Reported measurements

## PbS (galena, from infrared data, 298 K)
Experimental results
static permittivity: 200

## Sr(Er0.5Ta0.5)O3 (ceramic, perovskite, microwave frequency)
Experimental results
static permittivity: 27

## Sr0.05Ba0.95Al2Si2O8 (ceramic, microwave frequency)
Experimental results
static permittivity: 7

## SiO2 (amorphous, fused silica, Corning 7940, at 1 kHz, 298 K)
Experimental results
static permittivity: 4